Q: What electron affinity has been measured for InAs (vacuum-cleaved surface, later more detailed data)?
A: 4.54 eV.

Task: give the experimental result for SrTiO3 (conduction band minimum relative to vacuum).
Answer: electron affinity 3.65 eV

Q: What electron affinity has been measured for AlAs (approximate value)?
A: 3.5 eV.

Q: What electron affinity has been measured for In0.53Ga0.47As?
A: 4.61 eV.

Q: What electron affinity has been measured for InN (approximate value)?
A: 5.8 eV.

Task: give the experimental result for GaAs (undoped, 300 K).
Answer: electron affinity 4.07 eV

Q: What electron affinity has been measured for Si3N4 (amorphous)?
A: 2 eV.

Task: give the experimental result for K2CsSb.
Answer: electron affinity 1.1 eV

Task: give the experimental result for GaAs ((110) face, cleaved surface, 298 K).
Answer: electron affinity 4.13 eV

Task: give the experimental result for Na2KSb.
Answer: electron affinity 1 eV

Task: give the experimental result for CsI.
Answer: electron affinity 0.3 eV

Q: What electron affinity has been measured for Zn3P2?
A: 3.6 eV.

Task: give the experimental result for ZnTe (cubic, 298 K).
Answer: electron affinity 3.53 eV

Task: give the experimental result for K2CsSb (cubic, p-type photocathode).
Answer: electron affinity 1.1 eV

Task: give the experimental result for Si (300 K).
Answer: electron affinity 4.01 eV

Q: What electron affinity has been measured for SiC (F-43m, 3C)?
A: 4 eV.

Task: give the experimental result for Cs3Sb (p-type, approximate).
Answer: electron affinity 0.4 eV

Q: What electron affinity has been measured for CuInSe2?
A: 4 eV.

Q: What electron affinity has been measured for Pr2O3?
A: 2.5 eV.

Task: give the experimental result for Ge (diamond, 298 K).
Answer: electron affinity 4.13 eV

Task: give the experimental result for CuInSe2.
Answer: electron affinity 4.6 eV

Task: give the experimental result for ZnO (approximate).
Answer: electron affinity 4.35 eV

Task: give the experimental result for SiC (P63mc, 4H).
Answer: electron affinity 3.2 eV

Q: What electron affinity has been measured for GaN?
A: 3.25 eV.

Q: What electron affinity has been measured for CdTe (zincblende)?
A: 4.28 eV.

Task: give the experimental result for GaAs (zincblende, 300 K).
Answer: electron affinity 4.07 eV

Q: What electron affinity has been measured for C (graphite)?
A: 4.6 eV.

Q: What electron affinity has been measured for ZnO (n-type)?
A: 4.3 eV.

Q: What electron affinity has been measured for Cs3Bi?
A: 1.5 eV.

Q: What electron affinity has been measured for Si (diamond, 300 K)?
A: 4.05 eV.

Q: What electron affinity has been measured for Na3Sb (hexagonal, n-type photocathode)?
A: 2.5 eV.

Task: give the experimental result for Te (hexagonal).
Answer: electron affinity 4.44 eV